Values from experiment

| formula | work function [eV], measured |
|---|---|
| Ta ((100) face) | 4.15 |
| Sn (γ, outgassed surface) | 4.38 |